Laboratory data

Ni2P (P-62m, Fe2P type) | experimental | unit cell a = 5.873 Å
PbTiO3 (Pm-3m, cubic perovskite) | experimental | unit cell a = 3.97 Å
Ge2Bi2Te5 (trigonal, 293 K) | experimental | unit cell a = 4.3 Å, c = 17.366 Å
TiFe2 (P63/mmc, MgZn2 type (C14)) | experimental | unit cell a = 4.77 Å, c = 7.79 Å
NH4UF7 (cubic) | experimental | unit cell a = 13.11 Å
TbBr3(H2O)6 (monoclinic) | experimental | unit cell a = 10 Å, b = 6.744 Å, c = 8.139 Å
TlBi (Pm-3m, CsCl type) | experimental | unit cell a = 3.98 Å
SrAl12O19 | experimental | unit cell a = 5.57 Å, c = 21.99 Å
ThO2 (Fm-3m, fluorite type) | experimental | unit cell a = 5.57 Å
TiNi (Pm-3m, B2, approximate value, 50 at.% Ni) | experimental | unit cell a = 3.01 Å
Ag2Te (α, cubic) | experimental | unit cell a = 6.572 Å
Na6FeAl4Si8O26 (naujakasite) | experimental | unit cell a = 15.025 Å, b = 7.991 Å, c = 10.486 Å
AuSeBr | experimental | unit cell a = 6.77 Å, b = 12.22 Å, c = 7.38 Å
NaZn(OH)MoO4 | experimental | unit cell a = 7.85 Å, b = 9.292 Å, c = 6.148 Å
CdSb (oP16) | experimental | unit cell a = 6.471 Å, b = 8.253 Å, c = 8.526 Å
La0.826Y0.334Sc2.84(BO3)4 (R32, huntite type) | experimental | unit cell a = 9.819 Å, c = 7.989 Å
SrZn(OH)4(H2O) | experimental | unit cell a = 6.245 Å, b = 6.298 Å, c = 7.838 Å
Ta3Au (Pm-3n, A15) | experimental | unit cell a = 5.224 Å
NaAlSi3O8 (low albite, triclinic) | experimental | unit cell a = 8.139 Å, b = 12.788 Å, c = 7.16 Å
TiAl3 (I4/mmm, TiAl3 type (DO22)) | experimental | unit cell a = 3.85 Å, c = 8.6 Å
VO2 (cell with a = b) | experimental | unit cell a = 4.556 Å, c = 2.86 Å
WAl12 (b.c.c.) | experimental | unit cell a = 7.58 Å
FePt (P4/mmm, L1_0) | experimental | unit cell a = 3.85 Å, c = 3.71 Å
CrP (MnP type (B31)) | experimental | unit cell b = 5.36 Å, c = 3.12 Å